Experiments find that ThO2 (ceramic, sintered, density 9.525 g/cm3, not porosity-corrected, 303 K) has a thermal conductivity of 0.126 W/(cm K).

Experiment gives GaP a thermal conductivity of 0.54 W/(cm K).